La2CuO4 (orthorhombic) was studied experimentally, and its Néel temperature equals 350 K.
CaRuO3 (Cmcm, post-perovskite) was studied experimentally, and its Néel temperature equals 270 K.